Reported measurements

By experiment, one obtains for Zn (273 K) a resistivity of 5.37 μΩ cm.
Measurements on Nb (Im-3m, bcc, 273 K) yield a resistivity of 13.5 μΩ cm.
Measurements on ZrN0.92 (300 K) yield a resistivity of 20 μΩ cm.
By experiment, one obtains for Ag (electrical conductivity, fine silver) a resistivity of 1.67 μΩ cm.
By experiment, one obtains for Fe (α, bcc, 273 K) a resistivity of 8.33 μΩ cm.
By experiment, one obtains for U (alpha, along [010], 273 K) a resistivity of 24 μΩ cm.
Measurements on Ni0.747Al0.253 (polycrystal, nominal composition, includes residual resistivity 3.49 uohm cm, 300 K) yield a resistivity of 29.7 μΩ cm.
Measurements on Cu (residual resistivity subtracted, 200 K) yield a resistivity of 1.1 μΩ cm.